Researchers measured GaAs0.62P0.38 (acceptor, for Be) and found that its defect level above the valence band is 35 meV.
Researchers measured SiC (R3m, 15R, acceptor, h-site, for Al, 4 K) and found that its defect level above the valence band is 221 meV.
When ZnSe (deep acceptor level, for P) is measured, the defect level above the valence band is 600 meV.
When CuInSe2 (acceptor, n-type crystal, tentative assignment, for In vacancy, 7 K) is measured, the defect level above the valence band is 33 meV.